compound	cohesive energy (measured) [kcal/mol]
Eu (enthalpy of sublimation at 298 K, 298 K)	42.4
W (heat of sublimation, 298 K)	201.6
In (heat of sublimation to free atoms, 298 K)	58
C (graphite, atomisation enthalpy at 25 C, 298 K)	172